Reported measurements

- Na6Si13O29(H2O)11 (at 589 nm, α, least principal value): refractive index (experimental) 1.471
- ZnO (at 589 nm, zincite): refractive index (experimental) 2.004